BaCdGeS4 is known to have an energy gap of 2.58 eV. Take the energy gap of CdGaInS4 to be 2.58 eV.